Q: What unit cell has been measured for NdBa2Cu3O7.16 (orthorhombic 123)?
A: a = 3.855 Å, b = 3.914 Å, c = 11.736 Å.

Q: What unit cell has been measured for Ni2MnIn (Fm-3m, L2_1)?
A: a = 6.068 Å.